compound	unit cell (experimental)
Ca2SiO4 (α'H, high-temperature polymorph)	a = 5.6 Å, b = 9.32 Å, c = 6.9 Å
OsO2 (powder, tetragonal)	a = 4.497 Å, c = 3.182 Å
TmFe4B (P6/mmm, CeCo4B type, 298 K)	c = 6.97 Å
Ti28Mn50V18Zr4 (P63/mmc, C14 Laves)	a = 4.87 Å, c = 7.991 Å
Cu3Tl2FeSe4 (bukovite, natural mineral, slightly Cu-rich and Se-poor)	a = 3.976 Å, c = 13.7 Å
Ca(NH3)6Br2 (Fm-3m, K2PtCl6 type (J1_1))	a = 10.73 Å
SnO2 (P42/mnm, film, rutile, sputtered at oblique incidence, annealed at 500 °C)	a = 4.756 Å, c = 3.191 Å
P (black (A17))	a = 3.32 Å, b = 4.39 Å, c = 10.52 Å
FeCr2O4 (Fd-3m, spinel)	a = 8.358 Å
LiMn1.5Ni0.5O4 (P4332, powder, cation-ordered spinel, nominal composition, 1.7% NiO impurity)	a = 8.167 Å
Lu3Ni7B2 (P63/mmc, 298 K)	a = 5.015 Å, c = 14.18 Å
Ca9.55Co0.45(PO4)6F2 (P63/m, apatite)	a = 9.365 Å, c = 6.862 Å
SnS2 (P-3m1, trigonal)	a = 3.64 Å, c = 5.87 Å
Mo2C (cph (L'_3))	c = 4.729 Å
Gd3Y3Fe23 (Fm-3m, powder, Th6Mn23 type)	a = 12.127 Å
Pr0.75Na0.2Ag0.05Mn0.98Co0.02O3 (powder, orthorhombic perovskite, 298 K)	a = 5.47 Å, b = 7.747 Å, c = 5.466 Å